Measured properties

Fe2O3 (R-3c, film, hematite, indirect, spray-pyrolysis film, optical absorption Tauc plot) by measurement -> optical gap 2.1 eV
NaCl by measurement -> optical gap 8.4 eV
CdS (film, buffer layer in solar cell, quantum efficiency spectrum) by measurement -> optical gap 2.4 eV
ZrO2 (UV-Vis Tauc plot) by measurement -> optical gap 4.9 eV
YVO4 (absorption edge, approximate) by measurement -> optical gap 4.0 eV
CuI (optical, 300 K) by measurement -> optical gap 2.8 eV
Ag2Ga2SiS6 (200 K) by measurement -> optical gap 2.4 eV
RuP2 (ceramic, approximate, sintered, diffuse reflectance, 298 K) by measurement -> optical gap 1.0 eV
Nd2S3 (I-43d, γ, Th3P4-defect structure, approximate, optical absorption) by measurement -> optical gap 3.0 eV
BiOBr (powder, hierarchical microcrystals of nanoplates, 39 nm primary particles, diffuse reflectance) by measurement -> optical gap 2.8 eV
Zn0.87Mg0.13O (film, 86 and 149 nm thick films, Tauc plot) by measurement -> optical gap 3.5 eV
Ga2O3 (C2/m, film, β, polycrystalline film, 298 K) by measurement -> optical gap 4.4 eV